Experimental results

composition, source, Young's modulus [GPa]
BeO (ceramic), lab-measured, 343
Mg, lab-measured, 44.2
"Al (approximate value, 298 K)", lab-measured, 69
"Fe (polycrystal, tube 1, 291 K)", lab-measured, 204.96
Sn, lab-measured, 53.8
"P (black phosphorus, few-layer, along armchair)", lab-measured, 35.1
"Be (filament, 698 K)", lab-measured, 290
"SiO2 (amorphous, 300 K)", lab-measured, 80
Fe3Al (ordered body centered cubic), lab-measured, 140
"Fe (polycrystal, cold-rolled, textured, along rolling direction)", lab-measured, 230
"Be (P63/mmc, polycrystal, hcp, hot extruded from powder, textured, tested along extrusion direction, 298 K)", lab-measured, 285
LiYF4 (tetragonal), lab-measured, 75.8
"SiO2 (amorphous, fused quartz)", lab-measured, 74
ZrN (fcc), lab-measured, 510
"C (Fd-3m, diamond, along [100])", lab-measured, 1075
Mo, lab-measured, 302.6
"W (bcc, same maximum and minimum over directions)", lab-measured, 384.6
Ni3Sn4 (monoclinic), lab-measured, 141.12
"Si2N2O (ceramic, hot-pressed)", lab-measured, 220
"Al2O3 (ceramic, 99.5 wt% commercial sintered alumina, specific density 3.89)", lab-measured, 365
Ta (298 K), lab-measured, 181.1
Pt (fcc), lab-measured, 169.85
Sb, lab-measured, 54.9
"Sn (polycrystal, cast, 291 K)", lab-measured, 54.3